Values from experiment

When Se (α-monoclinic) is measured, the unit cell is a = 9.05 Å, b = 9.07 Å, c = 11.61 Å.
When MoSi2 (tetragonal) is measured, the unit cell is a = 3.2 Å, c = 7.86 Å.
Researchers measured Xe (Fm-3m, fcc) and found that its unit cell is a = 6.35 Å.
Researchers measured LiH (Fm-3m, rock-salt, deuteride, 7LiD isotopic composition, 298 K) and found that its unit cell is a = 4.07 Å.
Researchers measured Ti2AlN (P63/mmc, Cr2AlC type) and found that its unit cell is c = 13.61 Å.
Researchers measured DyPd2P2 (I4/mmm, powder, ThCr2Si2 type) and found that its unit cell is a = 4.04 Å, c = 9.84 Å.
Researchers measured TlFeF3 (Pm-3m, cubic perovskite) and found that its unit cell is a = 4.19 Å.
When Am (fcc) is measured, the unit cell is a = 4.89 Å.
Researchers measured Tl2Ba2Ca3Cu4O12 (I4/mmm, Tl2234) and found that its unit cell is a = 3.85 Å.
When Ni3S2 (heazelwoodite) is measured, the unit cell is a = 5.75 Å, c = 7.13 Å.
Researchers measured TaSe2 (P63/mmc, 4Hb) and found that its unit cell is a = 3.46 Å.
When PaAs2 (P4/nmm, ZrSiS type) is measured, the unit cell is a = 3.98 Å, c = 8.13 Å.
Researchers measured BaCuO2 (Im-3m, cubic) and found that its unit cell is a = 18.35 Å.
When AgGaGe4Se10 (orthorhombic) is measured, the unit cell is c = 7.14 Å.
Researchers measured Tl2UF6 (orthorhombic) and found that its unit cell is a = 4.07 Å, b = 6.97 Å, c = 10.8 Å.
When ZrC0.95 (Fm-3m, NaCl type) is measured, the unit cell is a = 4.7 Å.
Researchers measured RhSn2 (Cf type) and found that its unit cell is a = 6.38 Å.
Researchers measured Sr8Ga16Si30 (Pm-3n, powder, type I clathrate, 298 K) and found that its unit cell is a = 10.46 Å.
When CuGa0.75In0.25S1.5Se0.5 (film, chalcopyrite, sphalerite subcell, spray-pyrolysed) is measured, the unit cell is a = 5.56 Å.
When CdHo2S4 (R32, distorted NaCl, rhombohedral, form occurring at 900-1100 C, hexagonal axes) is measured, the unit cell is a = 4.09 Å, c = 20.33 Å.
When Hg2I2 (I4/mmm, D3_1 type) is measured, the unit cell is a = 4.93 Å, c = 11.64 Å.
Researchers measured PbK2P4O12 (I-4) and found that its unit cell is a = 7.43 Å, c = 10.21 Å.
When Ti2S3 (P63mc, 4-layer hexagonal) is measured, the unit cell is a = 3.43 Å, c = 11.43 Å.
When K2CdNi(NO2)6 is measured, the unit cell is a = 10.28 Å.
Researchers measured CsPdFeF6 (Fd-3m, RbNiCrF6 type) and found that its unit cell is a = 10.64 Å.
Researchers measured Fe1.1Te (P4/nmm, PbO type (B10)) and found that its unit cell is a = 3.82 Å, c = 6.28 Å.
Researchers measured Cu5Si (hexagonal) and found that its unit cell is a = 2.6 Å, c = 4.24 Å.
Researchers measured Am (β, cF4, phase stable above 605 C) and found that its unit cell is a = 4.89 Å.
When Cu2GeO4 (I41/amd, hausmannite type) is measured, the unit cell is a = 5.59 Å, c = 9.4 Å.
When Eu3InP3 (orthorhombic) is measured, the unit cell is a = 12.65 Å, b = 4.27 Å, c = 13.56 Å.
When Cs2Pd(CN)4(H2O) (hexagonal) is measured, the unit cell is a = 9.7 Å, c = 19.39 Å.
When CeHg3 (P63/mmc, Ni3Sn type) is measured, the unit cell is a = 6.75 Å.